{"formula": "CdTe (for In, 923 to 1273 K)", "source": "measured", "diffusion prefactor D0 [cm²/s]": 0.08}
{"formula": "NiO (for Ni)", "source": "measured", "diffusion prefactor D0 [cm²/s]": 0.00039}